Values from experiment

composition & method & standard entropy [J/(mol K)] \\
\hline
Hg2Br2 (298 K) & experiment & 213 \\
Ag2Te (orthorhombic, 298 K) & experiment & 154 \\
Mn3O4 (I41/amd, hausmannite, 298 K) & experiment & 156 \\
MnSO4 (Cmcm, orthorhombic, 298 K) & experiment & 112 \\
H4SiO4 (298 K) & experiment & 192 \\
NH4HF2 (solid, 298 K) & experiment & 116 \\
HgS (black, 298 K) & experiment & 88 \\
Na2SiO3 (Cmc21, orthorhombic, 298 K) & experiment & 114 \\
PbBr2 (orthorhombic, 298 K) & experiment & 161 \\
PbO (red, 298 K) & experiment & 66 \\
BeSeO4(H2O)4 (orthorhombic) & experiment & 247 \\
Na2S (298 K) & experiment & 94 \\
FeS2 (pyrite, 298 K) & experiment & 53 \\
GeO2 (P3121, trigonal, C8 type, 298 K) & experiment & 55 \\
Cs2SO4 (orthorhombic, 298 K) & experiment & 212 \\
Sb2O5 (cubic) & experiment & 125 \\
Mg3(PO4)2 (298 K) & experiment & 189 \\
AgCl (chlorargyrite, 298.15 K) & experiment & 96 \\
CaSO4(H2O)2 (298 K) & experiment & 194 \\
Ag2S (low-temperature form, transition at 448 K) & experiment & 144 \\
FeBr2 (P-3m1, C6 type, 298 K) & experiment & 134 \\
Fe2O3(H2O) (goethite, 298 K) & experiment & 119 \\
CaWO4 (I41/a, scheelite, 298.15 K) & experiment & 126 \\
Al2O3 (298 K) & experiment & 51 \\
Ga (298 K) & experiment & 41 \\
Gd2O3 (monoclinic, 298 K) & experiment & 151 \\
Mn(OH)2 (precipitate, 298 K) & experiment & 99 \\
K2ReCl6 (cubic, 298 K) & experiment & 372 \\
Ca10(PO4)6F2 (apatite, 298 K) & experiment & 776 \\
Tm (P63/mmc, hcp, 298 K) & experiment & 72 \\
TiCl2 (298.15 K) & experiment & 87 \\
RbI (298 K) & experiment & 118 \\